Experimental results

Experiments find that SiO2 (amorphous, film, low frequency) has a static permittivity of 3.8.

Experiment gives La2O3 (film, hexagonal, maximum for 5-30 nm MOCVD films on nitridated interfacial layer) a static permittivity of 19.

Experiments find that (Ba0.84Ca0.15Sr0.01)(Zr0.09Ti0.9Sn0.01)O3 (ceramic) has a static permittivity of 4200.

Experiments find that K0.44Na0.52Li0.04Nb0.86Ta0.10Sb0.04O3 (ceramic, textured, by reactive templated grain growth) has a static permittivity of 1570.

Experiments find that NiWO4 (tensor component 11, 5-500 kHz, along a, 298 K) has a static permittivity of 17.4.

Experiment gives BaTiO3 (film, approximate value, evaporated film about 1 um thick, at 1 kHz) a static permittivity of 200.

Experiments find that CaWO4 (tetragonal, along c, 298 K) has a static permittivity of 9.1.

Experiments find that Ca0.6Sm0.2667TiO3 (ceramic, microwave frequency) has a static permittivity of 101.

Experiments find that Al2O3 (film, at 1 MHz, plasma-anodised film) has a static permittivity of 10.

Experiment gives LiH3(SeO3)2 (monoclinic, along c, 298 K) a static permittivity of 30.

Experiments find that CaMg(CO3)2 (dolomite, at about 100 MHz, in the basal plane) has a static permittivity of 7.75.

Experiment gives BaSn0.05Ti0.95O3 (ceramic) a static permittivity of 2520.

Experiment gives BaTiO3 (ceramic, poled, constant stress, along poling axis, 298 K) a static permittivity of 1700.

Experiment gives PbZr0.52Ti0.48O3 (ceramic, poled commercial ceramic) a static permittivity of 1300.

Experiment gives K10Sr44Nb102O304 (polydomain, at 15 kHz, along c, 295 K) a static permittivity of 1300.

Experiment gives Be3Al2Si6O18 (beryl, 1 s charging time, strongly time-dependent, along c) a static permittivity of 6.24.